It takes 1.35 eV to lift an electron across the band gap of WS2.

WC has a band gap of 0 eV. It is a metal.